{"formula": "Si (3.4e+16 carriers per cm³, n-type, P-doped, Hall, 298 K)", "source": "experimental", "electron mobility [cm²/(V s)]": 922}
{"formula": "SiC (R3m, 15R, n-type)", "source": "experimental", "electron mobility [cm²/(V s)]": 456}
{"formula": "In2O3 (film, 4e+20 carriers per cm³, undoped, thermally evaporated, Hall)", "source": "experimental", "electron mobility [cm²/(V s)]": 70}
{"formula": "GaN (film, 2e+19 carriers per cm³, Si-doped n-type, degenerate, Hall, 300 K)", "source": "experimental", "electron mobility [cm²/(V s)]": 135}
{"formula": "SiC (P63mc, 1e+16 carriers per cm³, 6H, 300 K)", "source": "experimental", "electron mobility [cm²/(V s)]": 260}
{"formula": "In0.53Ga0.47As (film, MBE layer on InP, 300 K)", "source": "experimental", "electron mobility [cm²/(V s)]": 13000}
{"formula": "InP (semi-insulating, annealed at 910 C, approximate value)", "source": "experimental", "electron mobility [cm²/(V s)]": 4000}
{"formula": "In2O3 (film, 5.6e+20 carriers per cm³, Sn-doped (ITO))", "source": "experimental", "electron mobility [cm²/(V s)]": 19}